Laboratory data

As measured, V8O15 (Magneli phase, triclinic, low-temperature, low-temperature superstructure cell, below transition near 70 K, L-cell setting) is found to have a unit cell of a = 10.892 Å, b = 6.98 Å, c = 85.907 Å.

As measured, NaK2InP2 (orthorhombic) is found to have a unit cell of a = 6.649 Å, b = 14.895 Å, c = 6.627 Å.

As measured, Tl3Ir(NO2)6 (J2_1 or related cubic structure) is found to have a unit cell of a = 10.75 Å.

As measured, Mg3B2(OH)6(PO4)2(H2O)6 (lünebergite) is found to have a unit cell of a = 6.348 Å, b = 9.803 Å, c = 6.298 Å.

As measured, Fe2O3 (γ (maghemite), 298 K) is found to have a unit cell of a = 8.34 Å.

YbBr3 (R-3, trigonal) was studied experimentally, and its unit cell equals a = 6.973 Å, c = 19.086 Å.

BaCe0.9Eu0.1O2.95 (polycrystal, orthorhombic perovskite, Pmcn) was studied experimentally, and its unit cell equals a = 8.781 Å, b = 6.25 Å, c = 6.228 Å.

As measured, Fe3Th (hexagonal) is found to have a unit cell of a = 5.22 Å.

Cs2IrBr6 (Fm-3m, K2PtCl6 type) was studied experimentally, and its unit cell equals a = 10.53 Å.

As measured, CuGa0.6In0.4Se2 (chalcopyrite) is found to have a unit cell of a = 5.68 Å, c = 11.264 Å.

ZnMnCrO4 (spinel) was studied experimentally, and its unit cell equals a = 8.35 Å.

Nd1.1217Fe4B4 (rare-earth sublattice subcell of composite structure, 298 K) was studied experimentally, and its unit cell equals c = 3.479 Å.

As measured, Tl4CrI6 (powder, β, 4.2 K) is found to have a unit cell of a = 12.941 Å, b = 12.596 Å, c = 9.602 Å.

In16Sn4S32 (cubic, high-temperature form, black form, sulfur vacancies) was studied experimentally, and its unit cell equals a = 10.755 Å.

As measured, GdH3 (hexagonal, metal-sublattice pseudo-cell, H/M 2.9-3.0) is found to have a unit cell of a = 3.73 Å.

Ba2Al4Si6O20(H2O)8 (edingtonite) was studied experimentally, and its unit cell equals a = 9.54 Å, b = 9.65 Å, c = 6.5 Å.

TiFeH2 (orthorhombic hydride) was studied experimentally, and its unit cell equals a = 7.04 Å, b = 6.23 Å, c = 2.83 Å.

As4S4 (alacranite (beta, high-temperature form)) was studied experimentally, and its unit cell equals a = 9.943 Å, b = 9.366 Å, c = 8.908 Å.

AgLuSe2 (orthorhombic, AgErSe2 type) was studied experimentally, and its unit cell equals a = 4.17 Å, b = 6.74 Å, c = 13.57 Å.

SrMn0.5Ta0.5O3 (cubic perovskite) was studied experimentally, and its unit cell equals a = 3.994 Å.

As measured, CdSO4(H2O) is found to have a unit cell of a = 7.6 Å, c = 8.18 Å.

As measured, MnFe2O4 (spinel) is found to have a unit cell of a = 8.51 Å.

As measured, BaNbO3 (Pm-3m, powder, perovskite, first of two samples) is found to have a unit cell of a = 4.085 Å.

NaTaO3 (perovskite, slightly distorted cubic, pseudocubic cell, 298 K) was studied experimentally, and its unit cell equals a = 3.88 Å.

As measured, Na2CaMnFe(PO4)3 (alluaudite type) is found to have a unit cell of a = 12.283 Å, b = 12.736 Å, c = 6.494 Å.

Ti0.25Fe0.75OF (P42/mnm, rutile) was studied experimentally, and its unit cell equals a = 4.662 Å, c = 3.045 Å.

Hf6Ni16Ge7 (Fm-3m, Mg6Cu16Si7 type) was studied experimentally, and its unit cell equals a = 11.606 Å.

ReB2 (ReB2 type (hP6)) was studied experimentally, and its unit cell equals a = 2.9 Å, c = 7.478 Å.

As measured, CoK6S4 (P63mc, Na6ZnO4 type) is found to have a unit cell of a = 9.787 Å, c = 7.614 Å.

Ni3Sn4 (Ni3Sn4 type) was studied experimentally, and its unit cell equals c = 5.22 Å.

As measured, CaAlB3O7 (johachidolite) is found to have a unit cell of a = 7.968 Å, b = 11.724 Å, c = 4.374 Å.

As measured, Na2Cs (P63/mmc, hexagonal Laves-type, 223 K) is found to have a unit cell of a = 7.861 Å, c = 13.062 Å.